Experimental results

When SiO2 (quartz) is measured, the piezoelectric coefficient d14 is -0.727 pC/N.
Researchers measured NaBrO3 (423 K) and found that its piezoelectric coefficient d14 is 4.1 pC/N.
Researchers measured HIO3 (orthorhombic, 298 K) and found that its piezoelectric coefficient d14 is 19 pC/N.
Researchers measured SiO2 (quartz) and found that its piezoelectric coefficient d14 is 0.727 pC/N.